Laboratory data

Experiment gives Ca3Mn2Ge3O12 (at 632.8 nm, tetragonal garnet, nz - ny, light along [100], low temperature antiferromagnetic state, approximate) a birefringence of 0.011. Experiment gives LiAlSi2O6 (spodumene, kunzite gem variety) a birefringence of 0.015.